Laboratory data

formula	Young's modulus (measured) [GPa]
Al2O3 (ceramic, indicative value, varies with processing and porosity)	380